MgF2 (298 K) by measurement -> elastic constant C66 97.8 GPa
KH2PO4 (constant field E = 0, paraelectric phase, 150 K) by measurement -> elastic constant C66 6 GPa
Li2SO4(H2O) by measurement -> elastic constant C66 27 GPa
In (300 K) by measurement -> elastic constant C66 12.07 GPa
NiSO4(H2O)6 (tetragonal, 298 K) by measurement -> elastic constant C66 17.79 GPa
ZnO (film, c-axis-oriented sputtered film on Al2O3, effective constants) by measurement -> elastic constant C66 34 GPa
CdS (P63mc, wurtzite) by measurement -> elastic constant C66 16.3 GPa
Ba2Si2TiO8 (fresnoite, constant electric field, 298 K) by measurement -> elastic constant C66 59 GPa
Al2SiO4F2 (topaz) by measurement -> elastic constant C66 130.4 GPa
C (graphite) by measurement -> elastic constant C66 440 GPa
BeAl2O4 (chrysoberyl, Cr-doped) by measurement -> elastic constant C66 142 GPa
Al2SiO4F2 (topaz, 298 K) by measurement -> elastic constant C66 131 GPa
AlPO4 (berlinite) by measurement -> elastic constant C66 28.4 GPa
Ru (P63/mmc, hcp, 573 K) by measurement -> elastic constant C66 178.2 GPa
NaMgF3 (perovskite, 298 K) by measurement -> elastic constant C66 50 GPa
MgSO4(H2O)7 (orthorhombic, 298 K) by measurement -> elastic constant C66 9 GPa
SiO2 (α-quartz, 294 K) by measurement -> elastic constant C66 39.9 GPa
NbO2 (low-temperature phase (distorted rutile), at low temperature) by measurement -> elastic constant C66 57 GPa
NH4H2PO4 by measurement -> elastic constant C66 6.02 GPa
Mg2SiO4 (forsterite (olivine)) by measurement -> elastic constant C66 81.1 GPa
Mg0.94Fe0.06SiO3 (orthorhombic pyroxene, 298 K) by measurement -> elastic constant C66 77.1 GPa
TiO2 (tetragonal, 4/mmm) by measurement -> elastic constant C66 189 GPa
BeO (P63mc, bromellite) by measurement -> elastic constant C66 152 GPa
Mg1.8Fe0.2SiO4 (olivine, 300 K) by measurement -> elastic constant C66 78.3 GPa
ZnO (hexagonal 6 mm, 298 K) by measurement -> elastic constant C66 45 GPa
Ca5(PO4)3F (fluorapatite, natural Durango crystal, adiabatic, 298 K) by measurement -> elastic constant C66 50.87 GPa
KH2PO4 (tetragonal, 293 K) by measurement -> elastic constant C66 6.8 GPa
RbH2PO4 (tetragonal, 298 K) by measurement -> elastic constant C66 3.5 GPa
CdSe (300 K) by measurement -> elastic constant C66 14.5 GPa
Co by measurement -> elastic constant C66 71 GPa
K2.89Li1.55Nb5.11O15 (tetragonal) by measurement -> elastic constant C66 70 GPa
Ru (P63/mmc, hcp, 298 K) by measurement -> elastic constant C66 187.4 GPa